Reported measurements

## TiO2 (P42/mnm, rutile, labelled indirect, along c)
Experimental results
optical gap: 3.05 eV

## Ag8GeS6 (α'', photoconductivity red edge, 293 K)
Experimental results
optical gap: 1.39 eV

## CuCrO2 (film, delafossite, undoped)
Experimental results
optical gap: 3.2 eV

## SnSe (298 K)
Experimental results
optical gap: 0.84 eV

## AlN
Experimental results
optical gap: 6.28 eV

## LiNbO3 (film, direct transitions, sputtered film after thermal annealing, optical absorption)
Experimental results
optical gap: 4.4 eV

## TiO2 (P42/mnm, rutile, direct Tauc plot, reduced crystal, Tauc plot)
Experimental results
optical gap: 3.02 eV

## LiNbO3 (film, laser-deposited in 0.06 mbar oxygen, annealed at 400 C in oxygen, optical absorption, 298 K)
Experimental results
optical gap: 3.6 eV

## SiC (P63mc, 4H, 300 K)
Experimental results
optical gap: 3.23 eV

## TiO2 (I41/amd, film, anatase, indirect, deposited at 600 °C, Tauc plot)
Experimental results
optical gap: 3.28 eV

## AgGaTe2 (300 K)
Experimental results
optical gap: 1.32 eV

## Ga2O3 (R-3c, α, corundum, indirect gap assumed in fit, optical transmission)
Experimental results
optical gap: 5.1 eV

## SnS (film, direct, SILAR film 0.20 um thick)
Experimental results
optical gap: 1.43 eV

## Se (amorphous)
Experimental results
optical gap: 1.82 eV

## ZnO (undoped reference value)
Experimental results
optical gap: 3.34 eV

## Si (amorphous, film, hydrogenated a-Si:H, helium-diluted silane PECVD at 210 C, 0.5 torr, Tauc plot)
Experimental results
optical gap: 1.68 eV

## TiO2 (film, indirect, sputtered at 225 W, anatase or anatase-rutile mixture, Tauc plot)
Experimental results
optical gap: 3.3 eV

## CdS0.3Te0.7 (film, direct; composition rounded, by EDX, Tauc plot, 298 K)
Experimental results
optical gap: 1.3 eV

## TiO2 (I41/amd, film, anatase, indirect Tauc plot, porous micro-arc oxidation film, diffuse reflectance)
Experimental results
optical gap: 3.02 eV

## EuTe (absorption edge, Eu 4f to 5d, 300 K)
Experimental results
optical gap: 2.0 eV

## Na2Si136 (Fd-3m, powder, type II clathrate, reflectance and transmission)
Experimental results
optical gap: 1.8 eV

## CuCrO2 (film, delafossite, Zn-doped)
Experimental results
optical gap: 3.05 eV

## WO3 (amorphous, film, DC magnetron sputtered, possibly oxygen-deficient)
Experimental results
optical gap: 3.51 eV

## C (amorphous, film, a-C, dc magnetron sputtered at 500 W)
Experimental results
optical gap: 0.4 eV

## CdS (film, cubic, optical transmittance)
Experimental results
optical gap: 2.35 eV

## SnO2 (film, optical measurements)
Experimental results
optical gap: 4.0 eV

## Sb2Se3 (film, electrodeposited, annealed at 300 C, p-type, optical absorption)
Experimental results
optical gap: 1.05 eV

## C (diamond, intrinsic absorption edge, natural diamond)
Experimental results
optical gap: 5.49 eV

## CdS (film, hexagonal, direct, 200 nm thick on quartz, transmission, 298 K)
Experimental results
optical gap: 2.44 eV

## Zn0.87Mg0.13O (film, 86 and 149 nm thick films, Tauc plot)
Experimental results
optical gap: 3.5 eV

## KH3(SeO3)2 (approximate value, optical absorption edge, 298 K)
Experimental results
optical gap: 4.9 eV

## CuGaSe2 (film)
Experimental results
optical gap: 1.65 eV